- Ra (sublimation enthalpy to atoms): cohesive energy (measured) 159 kJ/mol
- Mn (standard enthalpy of atomisation): cohesive energy (measured) 283 kJ/mol
- Sn (enthalpy of atomisation at 298 K, 298 K): cohesive energy (measured) 302 kJ/mol
- Pu (enthalpy of atomisation at 298 K, from standard state, 298 K): cohesive energy (measured) 364 kJ/mol
- Sn (enthalpy of atomization of the standard state, 298 K): cohesive energy (measured) 301 kJ/mol
- Rb (heat of atomization at 298 K, 298 K): cohesive energy (measured) 82 kJ/mol
- Zn (enthalpy of atomisation, 298 K): cohesive energy (measured) 126 kJ/mol
- Ba (enthalpy of atomisation): cohesive energy (measured) 180 kJ/mol
- Ag (0 K): cohesive energy (measured) 286 kJ/mol
- Rb (enthalpy of atomisation): cohesive energy (measured) 81 kJ/mol
- Mo (standard enthalpy of atomization at 298 K, 298 K): cohesive energy (measured) 658 kJ/mol
- Li (standard enthalpy of sublimation (atomization)): cohesive energy (measured) 159 kJ/mol
- Cs (sublimation enthalpy): cohesive energy (measured) 78 kJ/mol
- Ta (standard atomisation enthalpy at 298 K, 298 K): cohesive energy (measured) 782 kJ/mol
- Kr (solid, sublimation heat): cohesive energy (measured) 11 kJ/mol
- Ir (fcc, heat of atomization at 298 K, 298 K): cohesive energy (measured) 692 kJ/mol
- Ra (enthalpy of atomisation at 298.15 K, 298 K): cohesive energy (measured) 162 kJ/mol
- K: cohesive energy (measured) 91 kJ/mol
- Ru (standard sublimation enthalpy, 298 K): cohesive energy (measured) 651 kJ/mol
- Li (atomization enthalpy at 298 K, not 0 K, 298 K): cohesive energy (measured) 159 kJ/mol
- Th (Fm-3m, fcc): cohesive energy (measured) 572 kJ/mol
- K2Cr2O7 (298 K): cohesive energy (measured) 4780 kJ/mol
- Cs (enthalpy of atomisation at 298 K, 298 K): cohesive energy (measured) 76 kJ/mol
- CaO (enthalpy of atomisation at 298 K, 298.15 K): cohesive energy (measured) 1060 kJ/mol